Pb3Th has no gap: it is a metal.

PbBr2 (E_g = 4.23 eV) is a wide-gap material.

Take the gap of AgPbBiTe3 to be about 0.28 eV.

Another example is PbTe, with a gap of around 0.31 eV.